Task: give the experimental result for TlSr2CaCu2O7 (nominal ideal oxygen content).
Answer: superconducting temperature 70 K

Q: What superconducting temperature has been measured for Zn (amorphous)?
A: 1.4 K.

Q: What superconducting temperature has been measured for NbN (film, ultrathin (about 5 nm) sputtered film on sapphire, deposited at 400 C)?
A: 8.9 K.

Task: give the experimental result for Tl2Ba2Ca2Cu3O10 (polycrystal, 2223, oxygen deficient).
Answer: superconducting temperature 106 K